[measured] KCl (supersaturated with 0.24% Mn2+): unit cell = a = 6.295 Å
[measured] N2H6MoF6 (body-centred cubic): unit cell = a = 10.55 Å